## UB12 (face-centred cubic)
Measured results
melting point: 2235 °C

## MgO (Fm-3m, NaCl type)
Measured results
melting point: 2815 °C

## Ho (hexagonal close packed)
Measured results
melting point: 1474 °C

## SrAl4
Measured results
melting point: 1040 °C

## Mn5Si3
Measured results
melting point: 1285 °C

## Na2B4O7(H2O)10 (C2/c, borax)
Measured results
melting point: 75 °C

## Th7S12 (hexagonal)
Measured results
melting point: 1770 °C

## NaTl (congruent)
Measured results
melting point: 305 °C

## Bi2O3 (rhomb.)
Measured results
melting point: 820 °C

## MgAl2O4 (ceramic, spinel)
Measured results
melting point: 2135 °C

## Nd2O3
Measured results
melting point: 2300 °C

## Ti3O5 (β, incongruent, peritectic)
Measured results
melting point: 1770 °C

## Te (γ-Se type)
Measured results
melting point: 450 °C

## Al2O3 (whisker)
Measured results
melting point: 2040 °C

## CaMnSiO4 (glaucochroite)
Measured results
melting point: 1335 °C

## CaNdAl3O7 (P-421m, melilite type, congruent)
Measured results
melting point: 1745 °C

## NaAlH4 (I41/a, tetragonal, approximate)
Measured results
melting point: 180 °C

## YI3
Measured results
melting point: 965 °C

## Tl2GeTe5 (congruent)
Measured results
melting point: 322 °C

## Na4Sn (incongruent)
Measured results
melting point: 405 °C

## Am
Measured results
melting point: 1176 °C

## TiO2
Measured results
melting point: 1825 °C

## TlTaCl6
Measured results
melting point: 370 °C

## FeI2 (P-3m1)
Measured results
melting point: 582 °C

## Ag2S
Measured results
melting point: 845 °C

## KHS(H2O)0.5 (approximate)
Measured results
melting point: 175 °C

## SrGa2As2 (monoclinic, incongruent, approximate)
Measured results
melting point: 1030 °C

## MgAl2O4 (spinel, congruent, approximate)
Measured results
melting point: 2135 °C

## LaAl (incongruent)
Measured results
melting point: 859 °C

## Fe2TiO4
Measured results
melting point: 1375 °C

## Rb1.9Sn4.8Bi10.3Se21
Measured results
melting point: 679 °C

## LaPO4 (P21/c, monazite, approximate, congruent)
Measured results
melting point: 2070 °C